Measured properties

Ag (sublimation energy) by measurement -> cohesive energy 65 kcal/mol